Laboratory data

compound	band gap (measured) [eV]
GaSb (F-43m, sphalerite)	0.7
PbSe (Fm-3m, rock salt, low (cryogenic) temperature)	0.2
ZnTe (F-43m, sphalerite)	2.1
In2O3 (R-3c, corundum type, approximate)	3.0
CuAlSe2 (direct, A transition, phase-shift-difference spectroscopy, 110 K)	2.6
ZnGeN2 (film, 16 nm film, cation disorder probable, XPS energy-loss onset)	3.0
ZnSe (F-43m, zinc blende, low temperature, transmission and reflectivity)	2.8
Si (Fd-3m, diamond, approximate value)	1.2
GaP (cubic, indirect, 293 K)	2.3
InN (wurtzite, MBE-grown, approximate value, optical absorption and luminescence)	0.7
CdTe (Γ6-Γ8 separation, 300 K)	1.4
Ar (solid, solid, not at room temperature)	14.3